Values from experiment

According to lab measurements, KCl (rocksalt) has a Knoop hardness of 9.3 kgf/mm².

In the laboratory, SiO2 (amorphous, Infrasil fused quartz, approximate value) shows a Knoop hardness of 470 kgf/mm².

According to lab measurements, ZrB2 (P6/mmm, ceramic, HK0.1, >95% dense, 473 K) has a Knoop hardness of 1850 kgf/mm².

According to lab measurements, SiO2 (amorphous, fused quartz, 50 g load) has a Knoop hardness of 644 kgf/mm².